Experimental results

Q: What transverse speed of sound has been measured for SiO2 (coesite, 298 K)?
A: 4.6 km/s.

Task: give the experimental result for MgO (isotropic average from single-crystal moduli, 1000 K).
Answer: transverse speed of sound 5.72 km/s

Task: give the experimental result for Ru (along c, 293 K).
Answer: transverse speed of sound 3.95 km/s

Task: give the experimental result for Al2O3.
Answer: transverse speed of sound 6.16 km/s

Task: give the experimental result for V (293 K).
Answer: transverse speed of sound 2.76 km/s

Task: give the experimental result for Mg0.75Fe0.36Al1.90O4 (Fd-3m, spinel, displacement along [001], along [110]).
Answer: transverse speed of sound 6.124 km/s

Q: What transverse speed of sound has been measured for Ti (isotropic)?
A: 3.1 km/s.

Q: What transverse speed of sound has been measured for NaAlSi2O6 (C2/c, jadeite, Voigt-Reuss-Hill average, 298 K)?
A: 5.35 km/s.

Task: give the experimental result for ScAlO3 (perovskite, isotropic aggregate value).
Answer: transverse speed of sound 5.72 km/s

Q: What transverse speed of sound has been measured for SrCl2 (Fm-3m, fluorite, Hill average from single-crystal constants, 300 K)?
A: 2.178 km/s.

Q: What transverse speed of sound has been measured for Pd81Si19 (amorphous)?
A: 1.775 km/s.